[lab-measured] Li3N (ceramic, sintered, for Li): activation energy of ionic conduction = 0.29 eV
[lab-measured] SiO2 (quartz, extrinsic, along c): activation energy of ionic conduction = 1.8 eV
[lab-measured] Zr0.9Ca0.1O1.9 (cubic, ZrO2 plus 10 mole % CaO, for O): activation energy of ionic conduction = 1.1 eV
[lab-measured] Li1.2Hf1.8In0.2(PO4)3 (NASICON, for Li): activation energy of ionic conduction = 0.44 eV